Reported measurements

- SiO2 (quartz, 100 g load, random crystal orientation, 298 K): Knoop hardness (lab-measured) 820 kgf/mm²
- SmB66 (polycrystal, 100 g load): Knoop hardness (lab-measured) 2510 kgf/mm²
- SiC (ceramic, self-bonded, almost zero porosity): Knoop hardness (lab-measured) 2740 kgf/mm²
- TaZr2C3 (100 g load): Knoop hardness (lab-measured) 1710 kgf/mm²